- NaCN: formation enthalpy (measured) -23 kcal/mol
- S (monoclinic, relative to rhombic S, 298 K): formation enthalpy (measured) 0.08 kcal/mol